Reported measurements

CaMoO4 (tetragonal, Hill average of single-crystal constants, adiabatic, 298 K) | experimental | shear modulus 40 GPa
Ni (Fm-3m, (111) face, fcc, single-crystal shear modulus for slip in the {111} plane, not polycrystal average) | experimental | shear modulus 68.5 GPa
Al2O3 (ceramic) | experimental | shear modulus 157 GPa
Cd (isotropic aggregate, extrapolated to 0 K, averaged literature data, 0 K) | experimental | shear modulus 25.01 GPa
BaF2 | experimental | shear modulus 25.5 GPa
ZnSe (polycrystal) | experimental | shear modulus 28.5 GPa
Ni67Al25Co8 | experimental | shear modulus 49 GPa
Cu0.7Zn0.3 (70-30 brass, average of handbook values) | experimental | shear modulus 41.4 GPa
KCl (sylvite, isotropic average from single-crystal constants, 298 K) | experimental | shear modulus 9.4 GPa
Fe80B20 (amorphous) | experimental | shear modulus 63.7 GPa
Re (P63/mmc, hcp (A3)) | experimental | shear modulus 180.44 GPa
Bi (293 K) | experimental | shear modulus 12.7 GPa
(Fe0.85Mn0.15)3Al2Si3O12 (Ia-3d, garnet, Hill average from single-crystal constants, 298 K) | experimental | shear modulus 95.64 GPa
CaSO4 (anhydrite, Voigt-Reuss-Hill average, 298 K) | experimental | shear modulus 29.3 GPa
TeO2 (tetragonal, torsion modulus about this axis, computed from single-crystal elastic constants, along [100]) | experimental | shear modulus 39.2 GPa
LiIO3 (hexagonal, Hill average from single-crystal elastic constants, 293 K) | experimental | shear modulus 21.84 GPa
Ag (wire, 273 K) | experimental | shear modulus 28.7 GPa
Co (hcp) | experimental | shear modulus 75 GPa
CdTe (F-43m) | experimental | shear modulus 14.2 GPa
Mn3Al2Si3O12 (garnet, Hill average of single-crystal constants, 298 K) | experimental | shear modulus 93.35 GPa
GaAs | experimental | shear modulus 48.7 GPa
Ti (polycrystal, 293 K) | experimental | shear modulus 45.59 GPa
Si3N4 (Fd-3m, γ, spinel) | experimental | shear modulus 148 GPa
Ca3Cr2(SiO4)3 (uvarovite garnet) | experimental | shear modulus 92 GPa